Reported measurements

formula & method & diffusion prefactor D0 [cm²/s] \\
\hline
Se (for Ge, 490 K) & experiment & 9.4e-06 \\
Si (self-diffusion, for Si) & experiment & 1800 \\